According to lab measurements, Si (sublimation enthalpy at 298 K, 298 K) has a cohesive energy of 108 kcal/mol.
In the laboratory, Pb (enthalpy of atomization at 298.15 K, 298 K) shows a cohesive energy of 47 kcal/mol.
In the laboratory, Pb (fcc, heat of atomization at 25 C, 298 K) shows a cohesive energy of 47 kcal/mol.
According to lab measurements, AgCl (six-coordinate structure) has a cohesive energy of 127 kcal/mol.
According to lab measurements, Ni (sublimation enthalpy at 298 K, 298 K) has a cohesive energy of 103 kcal/mol.
According to lab measurements, Te (heat of atomization at 298 K, 298 K) has a cohesive energy of 46 kcal/mol.
According to lab measurements, Pt (enthalpy of sublimation) has a cohesive energy of 125 kcal/mol.
In the laboratory, Tm (heat of sublimation at 298 K, 298 K) shows a cohesive energy of 58 kcal/mol.
In the laboratory, AuCl (298 K) shows a cohesive energy of 129 kcal/mol.
In the laboratory, InSb shows a cohesive energy of 128 kcal/mol.
In the laboratory, Fe (heat of atomization, 300 K) shows a cohesive energy of 100 kcal/mol.
According to lab measurements, Ho (hcp, heat of sublimation at 25 C, 298 K) has a cohesive energy of 72 kcal/mol.
According to lab measurements, U (heat of sublimation) has a cohesive energy of 117 kcal/mol.
According to lab measurements, Zr (298 K) has a cohesive energy of 146 kcal/mol.
In the laboratory, Pd (heat of formation of gaseous atoms) shows a cohesive energy of 89 kcal/mol.
In the laboratory, Mg (sublimation enthalpy at 298 K, 298 K) shows a cohesive energy of 35 kcal/mol.
According to lab measurements, V (heat of sublimation to monatomic gas at 298 K, 298 K) has a cohesive energy of 122 kcal/mol.
According to lab measurements, AgF (six-coordinate structure) has a cohesive energy of 136 kcal/mol.
According to lab measurements, Sr (heat of sublimation to free atoms, 298 K) has a cohesive energy of 39 kcal/mol.
In the laboratory, ZrB2 (2280 K) shows a cohesive energy of 467 kcal/mol.
In the laboratory, Al (fcc, heat of atomization at 25 C, 298 K) shows a cohesive energy of 78 kcal/mol.
In the laboratory, Mg (sublimation enthalpy at 298 K, 298 K) shows a cohesive energy of 36 kcal/mol.
In the laboratory, Tc (enthalpy of formation of gaseous atoms at 298 K, 298 K) shows a cohesive energy of 158 kcal/mol.
According to lab measurements, Ti (298 K) has a cohesive energy of 112 kcal/mol.